Experimental results

Measurements on LiCl (literature value) yield a linear thermal expansion coefficient of 46 10⁻⁶/K.

By experiment, one obtains for BeO (ceramic, sintered, approximate) a linear thermal expansion coefficient of 8 10⁻⁶/K.

By experiment, one obtains for Dy (hexagonal, 273 to 298 K) a linear thermal expansion coefficient of 8.6 10⁻⁶/K.

Measurements on BaZr0.9Y0.1O3 (ceramic, cubic perovskite, wet air, oxygen-deficient (3-delta), 373 to 1073 K) yield a linear thermal expansion coefficient of 8.8 10⁻⁶/K.

By experiment, one obtains for Pt (annealed, 298 K) a linear thermal expansion coefficient of 9.1 10⁻⁶/K.

Measurements on YVO4 (I41/amd) yield a linear thermal expansion coefficient of 7.3 10⁻⁶/K.

By experiment, one obtains for SiO2 (tridymite, strongly stacking-disordered tridymite M, untreated, mean over axes, 473 to 573 K) a linear thermal expansion coefficient of 29 10⁻⁶/K.

Measurements on Yb2O3 yield a linear thermal expansion coefficient of 8.4 10⁻⁶/K.

By experiment, one obtains for Mo (Im-3m, bcc, 293 to 1255 K) a linear thermal expansion coefficient of 5.8 10⁻⁶/K.

By experiment, one obtains for SiC (α) a linear thermal expansion coefficient of 2.9 10⁻⁶/K.

By experiment, one obtains for Al2O3 (R-3c, corundum, 1000 K) a linear thermal expansion coefficient of 8.1 10⁻⁶/K.

Measurements on LaPO4 (1273 K) yield a linear thermal expansion coefficient of 10.5 10⁻⁶/K.

Measurements on YBa2Cu3O7 (nominal oxygen content, along b, 298 to 873 K) yield a linear thermal expansion coefficient of 11 10⁻⁶/K.

By experiment, one obtains for Cu3Sn (298 K) a linear thermal expansion coefficient of 19 10⁻⁶/K.

By experiment, one obtains for Ti (153 to 1133 K) a linear thermal expansion coefficient of 9.2 10⁻⁶/K.

By experiment, one obtains for As2S3 (amorphous) a linear thermal expansion coefficient of 26 10⁻⁶/K.

Measurements on SiO2 (amorphous, fused silica, 273 to 373 K) yield a linear thermal expansion coefficient of 0.45 10⁻⁶/K.

By experiment, one obtains for Cu0.332Ni0.668 (well-annealed, provisional evaluated values, 500 K) a linear thermal expansion coefficient of 16.3 10⁻⁶/K.

Measurements on SiC (ceramic, highly dense) yield a linear thermal expansion coefficient of 5 10⁻⁶/K.

By experiment, one obtains for Cu (polycrystal, 99.92% Cu, 0.04% O, 293 to 573 K) a linear thermal expansion coefficient of 17.7 10⁻⁶/K.

By experiment, one obtains for BaY2F8 (monoclinic, along a, 300 K) a linear thermal expansion coefficient of 17 10⁻⁶/K.

Measurements on Fe0.69Pd0.31 (cubic, 298 K) yield a linear thermal expansion coefficient of 0 10⁻⁶/K.

Measurements on Al2TiO5 (ceramic, 293 to 1273 K) yield a linear thermal expansion coefficient of 0.2 10⁻⁶/K.

Measurements on BaZr0.8Y0.2O3 (perovskite, oxygen-deficient (O3-delta), in air, 373 to 1173 K) yield a linear thermal expansion coefficient of 8.2 10⁻⁶/K.

Measurements on SiO2 (amorphous, fused silica, 80 K) yield a linear thermal expansion coefficient of -0.767 10⁻⁶/K.

Measurements on LaF3 yield a linear thermal expansion coefficient of 14.17 10⁻⁶/K.

By experiment, one obtains for AgI (hexagonal, in the basal plane) a linear thermal expansion coefficient of 0.65 10⁻⁶/K.

Measurements on SiC (β, 673 K) yield a linear thermal expansion coefficient of 4.6 10⁻⁶/K.

By experiment, one obtains for NiO (675 K) a linear thermal expansion coefficient of 13.5 10⁻⁶/K.

By experiment, one obtains for SiC (nominal value, 300 K) a linear thermal expansion coefficient of 3 10⁻⁶/K.

By experiment, one obtains for CrB2 (hexagonal) a linear thermal expansion coefficient of 11.1 10⁻⁶/K.

By experiment, one obtains for Ba8Cu5Si41 (Pm-3n, type-I clathrate, 100 to 300 K) a linear thermal expansion coefficient of 8.87 10⁻⁶/K.